Laboratory data

| formula | formation enthalpy [kcal/mol], experimental |
|---|---|
| H2SeO3 (298 K) | -125.35 |
| KH (298 K) | -15.2 |
| PbF4 (298 K) | -222.3 |
| MoO2Br2 (298 K) | -148.6 |
| PbBr2 (3rd law analysis, 298.15 K) | -66.5 |
| CaHPO4(H2O)2 (298 K) | -576 |
| Li2UO4 (α, 298 K) | -463.31 |
| SnO (298 K) | -69.8 |
| Nd2O3 (hexagonal, 298 K) | -432.1 |
| LiAlSi2O6 (α spodumene, 298 K) | -730.1 |
| KHSO4 (mercallite) | -277.4 |
| As2O5(H2O)4 (298 K) | -500.3 |
| CdSeO4(H2O)1 (298 K) | -225.2 |
| (NH4)2PdCl4 | -204.8 |
| Cr7C3 (298 K) | -38.7 |
| HgO (red, 298 K) | -21.6 |
| NaH (298 K) | -13.487 |
| MnS (alabandite, 298 K) | -51.15 |
| AgP3 (298 K) | -16.6 |
| BiBr3 (298 K) | -66 |
| K2O (298 K) | -86.9 |
| ZrCl3 (298 K) | -178.6 |
| Ca2SiO4 (γ, 298 K) | -546.2 |
| W5Si3 (T1 tetragonal) | -30 |
| Ce2C3 (298 K) | -42.2 |
| Al2SiO5 (sillimanite, 298 K) | -623.7 |
| RbF | -131 |
| PbI2 (CdI2 type, 298 K) | -41.85 |
| TaSi2 (hexagonal) | -26.2 |
| NH4Cl (solid, 298 K) | -75.23 |
| Nb2O5 (298 K) | -454.7 |
| Pd(OH)2 | -94.4 |